KSb has a 0.9 eV energy gap.

For potassium bismuthate, the energy gap is approximately 2.04 eV.